Experimental results

Ta2O5 (amorphous, film) | experimental | band gap 4.4 eV
AgBr (Fm-3m, NaCl type) | experimental | band gap 2.9 eV
KCl (film, absorption shoulder assigned to onset of band-to-band transitions, optical absorption) | experimental | band gap 8.5 eV
(Ga2Se3)5(Ce2Se3) (solid solution 5Ga2Se3-Me2Se3) | experimental | band gap 1.3 eV
CuInSe2 (chalcopyrite, approximate, rounded value) | experimental | band gap 1.0 eV
CdS (approximate) | experimental | band gap 2.5 eV
Bi14W2O27 (powder) | experimental | band gap 2.8 eV
AlAs (F-43m, zincblende, indirect) | experimental | band gap 2.2 eV
Al0.5In0.5P (zincblende, disordered cations, lattice matched to GaAs, composition approximate) | experimental | band gap 2.3 eV
SiC (cubic, indirect, 300 K) | experimental | band gap 2.5 eV
C (Fd-3m, diamond, indirect, low-temperature limit, optical absorption edge) | experimental | band gap 5.5 eV
Al0.20Ga0.80As (direct) | experimental | band gap 1.7 eV